Table 9. Band gap of some solids
Material	$E_g$ (eV)
Ga4B2O9	4.46
CaB6	1.0
YbAlB4	0
La3Ru8B6	0
NiB	0
LiAlB14	1.82